Laboratory data

[measured] PbTe (n-type, doped with 0.25% Bi, 973 K): thermal conductivity = 1.22 W/(m K)
[measured] Lu2O3 (undoped, 300 K): thermal conductivity = 12.5 W/(m K)
[measured] Cd (in the basal plane, 83 K): thermal conductivity = 113 W/(m K)
[measured] C (monolayer, graphene, in the basal plane, 325 K): thermal conductivity = 1800 W/(m K)
[measured] SiO2 (quartz, mean over directions, natural, 298 K): thermal conductivity = 7.7 W/(m K)
[measured] Ag (Fm-3m, at the melting point): thermal conductivity = 355 W/(m K)
[measured] InSb (lattice part): thermal conductivity = 15.5 W/(m K)
[measured] Fe (99.92% pure, 373.15 K): thermal conductivity = 67.454 W/(m K)
[measured] AlN (substrate material, 373 K): thermal conductivity = 203 W/(m K)
[measured] As2S3 (amorphous, 323 K): thermal conductivity = 0.21 W/(m K)
[measured] Al (commercial-purity aluminium): thermal conductivity = 218 W/(m K)
[measured] Ag (73 K): thermal conductivity = 489 W/(m K)